Experimental results

compound, source, diffusion prefactor D0 [cm²/s]
"Cr0.715Fe0.285 (for Fe, 1223 to 1523 K)", measured, 32
"Ag0.9344Cu0.0656 (polycrystal, for Ag, 973 to 1163 K)", measured, 0.51
"Mo0.65W0.35 (polycrystal, for Mo, 1773 to 2673 K)", measured, 28
"Ge (intrinsic, for Ge, 1023 to 1143 K)", measured, 10.8
"Nb0.012Ni0.988 (polycrystal, for Ni, 1303 to 1503 K)", measured, 0.12
"Pb (chemical diffusion, 0-2 at% Sn, for Sn, 518 to 573 K)", measured, 4
"Au0.984Al0.016 (polycrystal, for Al, 550 to 1150 K)", measured, 0.007
Al (for Al), measured, 1.98
"Fe (δ, bcc, for Fe, 1701 to 1765 K)", measured, 2.01
"Cd3Mg (disordered, for Cd, 368 to 473 K)", measured, 0.074
"Ti (α, for N, 773 to 1098 K)", measured, 0.012
"SiO2 (amorphous, ion implant source, O2 ambient, for As)", measured, 0.037
"Si (intrinsic Si, singly positive vacancy component, for B)", measured, 0.76
"CsI (for Xe, 473 to 823 K)", measured, 2
"AgCl (for Cd, 623 to 673 K)", measured, 32.8
"Cu (for Pt, 1023 to 1348 K)", measured, 0.67
"Ni3Sn2 (P63/mmc, B8_2, for Sn, along c)", measured, 4.55
"Ag (for Ti, 1051 to 1220 K)", measured, 1.3
"Cu (monovacancy contribution only, referred to 400 K, for Cu)", measured, 0.19
"Re (chemical diffusion, dilute C, for C, 1503 to 2003 K)", measured, 0.1
"Ag (lattice diffusion, for Ag)", measured, 0.895
"Ge (for Tl, 1073 to 1203 K)", measured, 1700
"Fe (Im-3m, polycrystal, α, for Ag, 1021 to 1161 K)", measured, 1950
"Si (intrinsic diffusion, for Si)", measured, 560